Values from experiment

CaAl2Si3O10(H2O)3 (at 589 nm, scolecite, middle principal value) was studied experimentally, and its refractive index equals 1.52.
Ca4Al2O6Br2(H2O)8 (at 589 nm, hexagonal, along c) was studied experimentally, and its refractive index equals 1.558.
As measured, SiO2 (amorphous, film, PECVD film, annealed overnight in air at 450 C) is found to have a refractive index of 1.425.
CsBr (at 35000 nm, 300 K) was studied experimentally, and its refractive index equals 1.5856.
As measured, Ge (film, nominal value) is found to have a refractive index of 4.
As measured, SrCO3 (at 589 nm, strontianite, aragonite type, low end of mineral range, Ca- and Ba-poor, middle principal value) is found to have a refractive index of 1.664.
Be3Al2Si6O18 (at 589 nm, beryl) was studied experimentally, and its refractive index equals 1.598.
CaZn2Si2O7(H2O) (Ama2, at 589 nm, junitoite, middle principal value) was studied experimentally, and its refractive index equals 1.664.